Experimental results

composition & method & refractive index \\
\hline
CaMoO4 (at 589 nm, powellite, single listed index) & experiment & 2 \\
Zr (polycrystal, at 729 nm) & experiment & 2.7 \\
Rb2SnCl6 (at 589 nm) & experiment & 1.7 \\
CeO2 (film) & experiment & 2.3 \\